Values from experiment

[experimental] MoS2 (powder, 3d3/2, for Mo): core-level binding energy = 232.09 eV
[experimental] TaC0.92 (disordered, 1s, for C): core-level binding energy = 283.05 eV
[experimental] ZrO2 (4p, for Zr): core-level binding energy = 30 eV
[experimental] BiVO4 (film, 2p3/2, mixed monoclinic and tetragonal film, for V): core-level binding energy = 515.9 eV
[experimental] Na2SeO3 (Se 3d (3/2, 5/2 unresolved), for Se): core-level binding energy = 58.3 eV
[experimental] Na8CeMo12O42 (1s, C 1s = 285 eV, for O): core-level binding energy = 530.6 eV
[experimental] Pb2P2S6 (4d3/2, C 1s at 285.0 eV, for Pb): core-level binding energy = 435.4 eV
[experimental] SnS (S 2p3/2, for S): core-level binding energy = 161.07 eV
[experimental] Si (2p3/2, relative to Fermi level, for Si): core-level binding energy = 99.2 eV
[experimental] LiNi0.33Co0.33Mn0.33O2 (R-3m, powder, α-NaFeO2 type, 2p3/2, for Mn): core-level binding energy = 642.5 eV
[experimental] FeCo2O4 (spinel, O 1s, lattice oxygen component, for O): core-level binding energy = 529.7 eV
[experimental] TiO2 (O 1s, for O): core-level binding energy = 529.8 eV
[experimental] Li2SiO3 (O 1s, non-bridging oxygen, crystalline, C 1s at 284.8 eV, for O): core-level binding energy = 530.8 eV
[experimental] RbI (4p, for Rb): core-level binding energy = 13.9 eV
[experimental] Al (2p, for Al): core-level binding energy = 72.4 eV
[experimental] Sn (3d, for Sn): core-level binding energy = 492.9 eV